Laboratory data

CuAlSe2 (I-42d, chalcopyrite) | experimental | density 4.7 g/cm³